Laboratory data

In the laboratory, Cu2O (cubic) shows an elastic constant C12 of 105 GPa.